compound	optical gap (measured) [eV]
Sb2S3 (film, orthorhombic, N2 plasma treated 70 min, nanocrystalline, direct-transition plot, Tauc plot)	1.73
V2O5 (orthorhombic, E parallel c, direct forbidden edge, along c)	2.34
ZnS (film, electrodeposited from acid bath, free Zn and S co-deposited, optical transmission spectra)	3.55
Si0.85H0.15 (amorphous, film, undoped a-Si:H, about 15% hydrogen, constant background absorption subtracted, Tauc plot)	1.7
ZnO (film, before annealing)	3.31
GaAs (approximate, 298 K)	1.45
SnO2 (film, crystalline conductive film, high carrier concentration)	4.0
In0.14Ga0.86N (P63mc, wurtzite, exciton energy, A, B and C unresolved, Varshni extrapolation to 0 K, 0 K)	3.14